Hafnium chloronitride's bandgap is 3.5 eV. Another example is thallium(I) chloride (TlCl), with a bandgap of around 3.2 eV.